Measured properties

## BeF2 (amorphous)
Measured results
formation enthalpy: -1020 kJ/mol

## Zn3(PO4)2(H2O)4 (hopeite, 298 K)
Measured results
formation enthalpy: -4090 kJ/mol